composition, source, work function [eV]
LaB6 ((100) face), experimental, 2.3
"Si ((111) face, n-type)", experimental, 4.67